Experimental results

Q: What unit cell has been measured for Pb3Pr6(SiO4)6 (P63/m, apatite)?
A: a = 9.66 Å, c = 7.16 Å.

Task: give the experimental result for Ca6Si6O17(OH)2 (xonotlite).
Answer: unit cell a = 17.03 Å, b = 7.36 Å, c = 7.01 Å

Q: What unit cell has been measured for CaTiSiO5 (titanite)?
A: a = 7.07 Å, b = 8.71 Å, c = 6.56 Å.

Q: What unit cell has been measured for Cr0.8Nb0.01S (hexagonal Cr1-xS type, inclusion in steel, microprobe composition)?
A: a = 3.47 Å, c = 5.82 Å.

Q: What unit cell has been measured for EuCu0.5Ge1.5 (P6/mmm, AlB2 type)?
A: a = 4.22 Å, c = 4.46 Å.

Task: give the experimental result for V8O15 (Magneli phase, triclinic, low-temperature, low-temperature superstructure cell, below transition near 70 K, L-cell setting).
Answer: unit cell a = 10.89 Å, b = 6.98 Å, c = 85.91 Å

Q: What unit cell has been measured for UO2 (fcc cubic)?
A: a = 5.47 Å.

Task: give the experimental result for GeSe0.825Te0.175 (hexagonal, 606 K).
Answer: unit cell a = 3.81 Å, c = 15.66 Å

Q: What unit cell has been measured for PrBa2Cu2.4Ga0.6O7 (ceramic, oxygen content 7-δ)?
A: a = 3.92 Å, b = 3.93 Å, c = 11.7 Å.

Task: give the experimental result for Co4W3C (cubic).
Answer: unit cell a = 11.01 Å

Task: give the experimental result for Ti2AlNb (O, orthorhombic, approximate stoichiometry).
Answer: unit cell a = 5.96 Å

Q: What unit cell has been measured for LaSi2 (β)?
A: a = 4.31 Å.

Task: give the experimental result for TmPO4 (I41/amd, xenotime).
Answer: unit cell a = 6.83 Å, c = 5.98 Å

Task: give the experimental result for PtHg (P4/mmm, AuCu type (L1_0)).
Answer: unit cell a = 4.19 Å, c = 3.82 Å

Q: What unit cell has been measured for Mg2CO3(OH)2(H2O)3 (artinite)?
A: a = 16.56 Å, b = 3.15 Å, c = 6.22 Å.

Q: What unit cell has been measured for KAg4I5?
A: a = 11.13 Å.

Task: give the experimental result for K2CrF6 (cubic).
Answer: unit cell a = 8.1 Å

Q: What unit cell has been measured for Pb4SeBr6 (orthorhombic)?
A: a = 4.36 Å, b = 15.78 Å, c = 9.72 Å.

Task: give the experimental result for Co(NH4)2(PO3)4.
Answer: unit cell a = 11.22 Å, b = 12.8 Å, c = 7.72 Å

Task: give the experimental result for Ni (Fm-3m, fcc, alpha phase at the transition to beta-NiH).
Answer: unit cell a = 3.52 Å

Q: What unit cell has been measured for InFe2O4 (R-3m, (1,1)-type)?
A: c = 26.11 Å.

Q: What unit cell has been measured for Cu2PbSiS4 (α, trigonal)?
A: c = 15.18 Å.

Q: What unit cell has been measured for NaBiSe2 (LiFeO2 type)?
A: a = 5.85 Å.

Task: give the experimental result for Al72.5Ni13.5Co14 (decagonal quasicrystal, S1 superstructure, rounded period along tenfold axis, along c).
Answer: unit cell c = 8 Å

Task: give the experimental result for AgIO4 (tetragonal).
Answer: unit cell a = 5.38 Å, c = 12.04 Å

Q: What unit cell has been measured for TiO (Fm-3m, rock salt)?
A: a = 4.18 Å.

Task: give the experimental result for Mg2Pr (Fd-3m, Cu2Mg type).
Answer: unit cell a = 8.7 Å

Task: give the experimental result for Cu8SiS6 (orthorhombic).
Answer: unit cell b = 6.9 Å

Task: give the experimental result for CaSiO3 (wollastonite-5A).
Answer: unit cell a = 38.6 Å, b = 7.3 Å, c = 7.06 Å

Task: give the experimental result for Nb2Al (P42/mnm, Nb2Al type).
Answer: unit cell a = 9.96 Å, c = 5.17 Å

Task: give the experimental result for Nd2SiS5 (monoclinic).
Answer: unit cell a = 7.74 Å, b = 7.48 Å, c = 12.43 Å

Q: What unit cell has been measured for ErFe7Mn5 (I4/mmm, polycrystal, ThMn12 type, nominal composition, 298 K)?
A: a = 8.48 Å, c = 4.76 Å.